I2 | measured | melting point 115.4 °C
Rb3TiCl6 | measured | melting point 779 °C
Ba(ClO4)2 | measured | melting point 505 °C
Lu | measured | melting point 1659 °C
InCl3 | measured | melting point 585 °C
SnTe (congruent maximum, at 50.4 at.% Te) | measured | melting point 805.9 °C
NiSb | measured | melting point 1147 °C
Fe | measured | melting point 1530 °C
F2O (solid) | measured | melting point -223.8 °C
Yb2O3 | measured | melting point 2435 °C
HgI2 (yellow) | measured | melting point 256 °C
CuBr | measured | melting point 480 °C